Measured properties

As measured, FeMoO4 (monoclinic, 298 K) is found to have a formation enthalpy of -1060.2 kJ/mol.
Cr3C2 (298.15 K) was studied experimentally, and its formation enthalpy equals -69 kJ/mol.
(NH4)2SO4 (298 K) was studied experimentally, and its formation enthalpy equals -1191.8 kJ/mol.
GaSb (298 K) was studied experimentally, and its formation enthalpy equals -43.9 kJ/mol.
As measured, SrCl2 (cubic, 298 K) is found to have a formation enthalpy of -828.9 kJ/mol.
As measured, As (yellow, relative to grey arsenic) is found to have a formation enthalpy of 14.6 kJ/mol.
As measured, CuI (cubic, 298 K) is found to have a formation enthalpy of -68 kJ/mol.
As measured, WC (P-6m2, WC-type (Bh), 298 K) is found to have a formation enthalpy of -40.5 kJ/mol.
As measured, La2(SeO4)3(H2O)5 (crystalline, 298.15 K) is found to have a formation enthalpy of -4555 kJ/mol.
As measured, V3Si (298 K) is found to have a formation enthalpy of -178 kJ/mol.
As measured, Se4N4 (298.15 K) is found to have a formation enthalpy of 679 kJ/mol.
As measured, BaI2(H2O)2 (orthorhombic) is found to have a formation enthalpy of -1222 kJ/mol.
Ga2O3 (monoclinic, 298 K) was studied experimentally, and its formation enthalpy equals -1089.1 kJ/mol.
As measured, CuSO4(H2O)5 (triclinic) is found to have a formation enthalpy of -2280 kJ/mol.
As measured, Be3N2 (Ia-3, Sc2O3 type, 298 K) is found to have a formation enthalpy of -587.9 kJ/mol.
As measured, Lu2(SeO3)3(H2O)8 (amorphous, octahydrate, water content assumed, 298 K) is found to have a formation enthalpy of -5176 kJ/mol.